Experimental results

| composition | melting point [°C], measured |
|---|---|
| LiTl (CsCl type) | 508 |
| Cu (close packed cubic) | 1083 |